## ZnS (P63mc, 8H)
Measured results
unit cell: a = 3.82 Å, c = 24.96 Å

## Cr(OH)SO4(H2O)
Measured results
unit cell: a = 12.477 Å, b = 7.259 Å, c = 14.382 Å

## Pa (Fm-3m, β, fcc, 1775 K)
Measured results
unit cell: a = 5.018 Å

## YInAu (P-62m, powder, Fe2P type)
Measured results
unit cell: a = 7.69 Å

## Pb6Sn2FeSb2S14 (potosiite, triclinic, pseudotetragonal cell of incommensurate structure)
Measured results
unit cell: a = 5.915 Å, b = 5.938 Å, c = 17.239 Å

## C60 (1D orthorhombic polymer)
Measured results
unit cell: a = 9.098 Å, b = 9.831 Å, c = 14.72 Å

## Hg(CN)2 (F1_1)
Measured results
unit cell: a = 9.71 Å, c = 8.94 Å

## CoSi (cubic)
Measured results
unit cell: a = 4.447 Å

## CsPbBr3 (perovskite)
Measured results
unit cell: a = 5.874 Å

## Ag3Sb (dyscrasite)
Measured results
unit cell: a = 2.99 Å, b = 5.23 Å, c = 4.82 Å

## Ce2Pd3Ge5 (powder, U2Co3Si5 type)
Measured results
unit cell: a = 10.151 Å, b = 12.131 Å, c = 6.157 Å

## Fe6MoC (cubic)
Measured results
unit cell: a = 8.972 Å